Th (enthalpy of atomisation at 298 K, 298 K) by measurement -> cohesive energy 566 kJ/mol
Se (sublimation enthalpy at 298 K, 298 K) by measurement -> cohesive energy 227.2 kJ/mol
Ho (enthalpy of atomisation at 298 K, 298.15 K) by measurement -> cohesive energy 300.8 kJ/mol
Mn (enthalpy of atomization at 298 K, from standard state, 298 K) by measurement -> cohesive energy 283.3 kJ/mol